Measured properties

In the laboratory, Bi2Sr2CaCu2O8 (Bi-2212, approximate value, for O, in the basal plane, 1123 K) shows a diffusion coefficient of 1.1e-09 cm²/s.
In the laboratory, CuBr (for Ag, 518 K) shows a diffusion coefficient of 5.1e-05 cm²/s.
In the laboratory, Ag (for O, 1073 K) shows a diffusion coefficient of 1.9e-05 cm²/s.
In the laboratory, CoO (for S, 1273 K) shows a diffusion coefficient of 6.3e-13 cm²/s.